MnO (adiabatic, isotropic average, 300 K) | measured | bulk modulus 149 GPa
KCl (adiabatic) | measured | bulk modulus 18.35 GPa